Experiment gives Ba(Mn0.5Ta0.5)O3 (perovskite) a unit cell of a = 4.076 Å. Experiments find that Al6Re (orthorhombic) has a unit cell of a = 6.59 Å, b = 7.61 Å, c = 9.02 Å. Experiments find that (Fe4B4)15Sm17 (P42/n) has a unit cell of a = 7.098 Å, c = 58.69 Å. Experiment gives FeSO4(H2O)6 (ferrohexahydrite) a unit cell of a = 10.08 Å, b = 7.28 Å, c = 24.59 Å. Experiments find that CuBaSiTe3 (monoclinic) has a unit cell of a = 7.582 Å, b = 8.844 Å, c = 13.129 Å. Experiment gives RbHgSbSe3 (monoclinic) a unit cell of a = 7.758 Å, b = 11.234 Å, c = 8.849 Å. Experiment gives Dy5.53Y1.47CoI12 (R-3, 293 K) a unit cell of a = 15.358 Å, c = 10.788 Å. Experiment gives AgCd2GaSe4 (orthorhombic wurtzite superstructure) a unit cell of a = 8.405 Å, b = 7.193 Å, c = 6.843 Å. Experiments find that Ca0.25Gd0.75F2.75 (hexagonal, phase stable below 1020 C) has a unit cell of a = 6.84 Å, c = 7.03 Å. Experiment gives H3BO3 (triclinic cell, 105 K) a unit cell of a = 7.019 Å, b = 7.035 Å, c = 6.347 Å. Experiment gives FeS (P63/mmc, troilite, niccolite subcell, 301 K) a unit cell of a = 3.446 Å, c = 5.877 Å. Experiment gives HoMn2O5 (1.5 K) a unit cell of a = 7.33 Å, b = 8.49 Å, c = 5.68 Å. Experiment gives SiAl4O2N4 (powder, 15R) a unit cell of a = 3.011 Å, c = 41.8 Å. Experiments find that SrMoO3 (perovskite, cubic or pseudocubic cell) has a unit cell of a = 3.975 Å. Experiment gives RbMn(BeF3)3 (P-6c2, powder, benitoite type) a unit cell of a = 6.784 Å, c = 9.855 Å. Experiment gives Hg3Pb16Sb18S46 (marrucciite, monoclinic) a unit cell of b = 4.108 Å. Experiment gives RhCr3N (Pm-3m, cubic antiperovskite) a unit cell of a = 3.854 Å. Experiments find that Mg24Dy5 (β, cubic, equilibrium precipitate in aged Mg-Dy alloy) has a unit cell of a = 11.283 Å. Experiment gives Cu2Te (hexagonal, 6 atoms per cell, subcell; may belong to an intermediate-temperature form) a unit cell of a = 4.245 Å, c = 7.289 Å. Experiments find that Ca6Si3O11(OH)2 (dellaite) has a unit cell of a = 6.84 Å, b = 6.94 Å, c = 12.89 Å. Experiment gives Na2NbF5O2(H2O)2 a unit cell of a = 6.89 Å, b = 10.263 Å, c = 10.361 Å. Experiments find that ErNiB4 (YCrB4 type, 298 K) has a unit cell of c = 3.436 Å. Experiment gives C60I4 (powder, simple hexagonal) a unit cell of a = 9.96 Å, c = 9.98 Å. Experiments find that AuGa2 (cubic) has a unit cell of a = 6.095 Å. Experiments find that FeRh (Pm-3m, CsCl type, furnace cooled from 1000 C) has a unit cell of a = 2.986 Å. Experiment gives CaSO4 (anhydrite) a unit cell of a = 6.95 Å, b = 6.98 Å, c = 6.21 Å. Experiment gives Fe14Pr2B (tetragonal) a unit cell of a = 8.8 Å, c = 12.2 Å. Experiments find that K3Li2Nb5O15 (K2O:Li2O:Nb2O5 = 32:24:44 mol%) has a unit cell of a = 12.542 Å, c = 4.033 Å. Experiment gives B3N3Cl6 (R3) a unit cell of a = 8.835 Å, c = 10.313 Å. Experiments find that LiHg (Pm-3m, CsCl type) has a unit cell of a = 3.3 Å. Experiments find that Li3.05Nd3Te1.95Sb0.05O12 (Ia-3d, polycrystal, garnet) has a unit cell of a = 12.556 Å. Experiments find that SnTe (Fm-3m, rock salt) has a unit cell of a = 6.32 Å.